Task: give the experimental result for BeO (hexagonal).
Answer: linear thermal expansion coefficient 5.1 10⁻⁶/K

Task: give the experimental result for Cr7C3.
Answer: linear thermal expansion coefficient 10.6 10⁻⁶/K